Experimental results

composition	activation energy of diffusion (measured) [kcal/mol]
Ni (for Cr)	65
Pb (fcc, 2 at% Sn, for Sn, 518 to 558 K)	26
Be (polycrystal, for Ag, 923 to 1183 K)	46
Fe (Im-3m, polycrystal, α, for Mo, 1023 to 1148 K)	73
Fe (α, for Fe, 1063 to 1173 K)	57
Ag0.5Au0.5 (for Au, 903 to 1283 K)	45
Nb (polycrystal, for C, 403 to 553 K)	33
UO2.002 (for U, 1723 to 2073 K)	88
Th (polycrystal, β, for Ta, 1643 to 1938 K)	50
Zr0.84Ca0.16O1.84 (polycrystal, for Ca)	100
Ni (polycrystal, for Sn)	66